compound & method & formation enthalpy [kJ/mol] \\
\hline
SiO2 (α-tridymite, 298 K) & experiment & -907 \\
Ni3N (298 K) & experiment & 1 \\
AlNi (β) & experiment & -118 \\
C (Fd-3m, diamond, relative to graphite, 298 K) & experiment & 1.9 \\
CuF2(H2O)2 (298 K) & experiment & -1150 \\
LaMg (298 K) & experiment & -18 \\
Sn (Fd-3m, grey, 298 K) & experiment & -2 \\
TiO (298 K) & experiment & -526 \\